Reported measurements

Experiments find that ZrBe13 (cubic, 1783 K) has a Young's modulus of 69 GPa.